## Cr2O3 (R-3c, corundum, above the Neel temperature, along a)
Measured results
linear thermal expansion coefficient: 7.1 10⁻⁶/K

## LaNiO3 (approximate)
Measured results
linear thermal expansion coefficient: 8.2 10⁻⁶/K

## (ZrO2)0.9(Y2O3)0.1 (ceramic, 1173 K)
Measured results
linear thermal expansion coefficient: 10.41 10⁻⁶/K

## Ta (Im-3m, bcc, 273 to 373 K)
Measured results
linear thermal expansion coefficient: 6.55 10⁻⁶/K

## ZrC (298 to 773 K)
Measured results
linear thermal expansion coefficient: 6.1 10⁻⁶/K

## ZnS (multispectral grade, 273 K)
Measured results
linear thermal expansion coefficient: 6.3 10⁻⁶/K

## Ba (273 to 373 K)
Measured results
linear thermal expansion coefficient: 18 10⁻⁶/K

## GaP
Measured results
linear thermal expansion coefficient: 4.8 10⁻⁶/K

## GaAs (cubic, 298 K)
Measured results
linear thermal expansion coefficient: 5.7 10⁻⁶/K

## Pu (β, along b, 366 to 463 K)
Measured results
linear thermal expansion coefficient: 14 10⁻⁶/K

## Pt (electrodeposit)
Measured results
linear thermal expansion coefficient: 8.9 10⁻⁶/K

## La0.4Sr0.6CoO3 (ceramic, perovskite, in air, oxygen-deficient (3-delta), 303 to 1273 K)
Measured results
linear thermal expansion coefficient: 25.1 10⁻⁶/K

## Al (mean from 0 °C, 273.15 to 323.15 K)
Measured results
linear thermal expansion coefficient: 23.4 10⁻⁶/K

## CrB2 (along c, 300 to 600 K)
Measured results
linear thermal expansion coefficient: 5 10⁻⁶/K

## Cu0.706Zn0.294 (polycrystal, rolled 70/30 brass)
Measured results
linear thermal expansion coefficient: 18.7 10⁻⁶/K

## Kr (solid, temperature approximate, close to 20 K, 20 K)
Measured results
linear thermal expansion coefficient: 157 10⁻⁶/K